Measured properties

compound	defect level above the valence band (measured) [kJ/mol]
Cu2O (acceptor, ionisation energy, for Cu vacancy)	63